According to lab measurements, K2ScCl5 (incongruent) has a melting point of 473 °C.

In the laboratory, FeMoO4 (C2/m, β (MnMoO4 type, monoclinic)) shows a melting point of 1120 °C.

According to lab measurements, Ga4Nd9 (incongruent) has a melting point of 786 °C.

In the laboratory, BaAl4 (congruent) shows a melting point of 1100 °C.

According to lab measurements, Pd0.5822Cu0.4178 has a melting point of 1250 °C.

In the laboratory, Ce2O3 (cubic) shows a melting point of 2210 °C.

In the laboratory, W2C (P-3m1, CdI2 type, approximate) shows a melting point of 2780 °C.

In the laboratory, InAlCl4 (congruent) shows a melting point of 274 °C.

In the laboratory, Cd3Cu (incongruent) shows a melting point of 397 °C.

According to lab measurements, GeS has a melting point of 658 °C.

In the laboratory, ClOF3 (solid) shows a melting point of -42 °C.

In the laboratory, Mg (cph) shows a melting point of 651 °C.

In the laboratory, Cu3In5Se9 shows a melting point of 1020 °C.

According to lab measurements, CoTiO3 has a melting point of 1460 °C.

In the laboratory, LuBa2Cu3O7 (incongruent (peritectic decomposition), in air, oxygen content nominal) shows a melting point of 950 °C.

According to lab measurements, ZrC0.85 (congruent composition, approximate C content) has a melting point of 3420 °C.